Reported measurements

Researchers measured NdFe12B6 (18h site, metastable phase in multiphase sample, for Fe, 20 K) and found that its hyperfine field is 19.3 T. When CuFeO2 (for Fe, 4.2 K) is measured, the hyperfine field is 51.5 T.